[measured] Ga2O3 (C2/m, β): density = 5.95 g/cm³
[measured] TlDyTe2 (monoclinic): density = 7.41 g/cm³